Measured properties

Measurements on Hf6Ta2O17 (ceramic, 298 K) yield a hardness of 18.45 GPa.

By experiment, one obtains for TiB2 (ceramic, hot hardness series, 296 K) a hardness of 25 GPa.

By experiment, one obtains for BaF2 (uncoated optical substrate) a hardness of 1.7 GPa.

Measurements on AlN (film, magnetron sputtered single layer) yield a hardness of 18 GPa.

Measurements on Ti2AlN yield a hardness of 4.3 GPa.

Measurements on AlCrTaTiZrC5 (film, nominal equimolar metals) yield a hardness of 40 GPa.

By experiment, one obtains for TaC (Fm-3m, NaCl type, indentation) a hardness of 17.2 GPa.

Measurements on SiO2 (amorphous, film, dual ion beam sputtered) yield a hardness of 9.5 GPa.

Measurements on SiO2 (indentation) yield a hardness of 11.4 GPa.

By experiment, one obtains for MgAl2O4 (spinel, 298 K) a hardness of 16.5 GPa.